In the laboratory, SiC (ceramic, typical commercial ceramic) shows a thermal conductivity of 70 W/(m K).